Measured properties

Researchers measured KBr and found that its melting point is 1013 K.
When BaB6 (cubic) is measured, the melting point is 2543 K.